Measured properties

In the laboratory, NaI (Fm-3m, NaCl structure, 298 K) shows a thermal conductivity of 1.33 W/(m K). According to lab measurements, Cd (pure, 291 K) has a thermal conductivity of 92.72 W/(m K).